Reported measurements

formula & method & not stated hardness [GPa] \\
\hline
HfB2 (hot hardness, 873 K) & experiment & 10 \\
TiB2 (hot hardness, 873 K) & experiment & 14 \\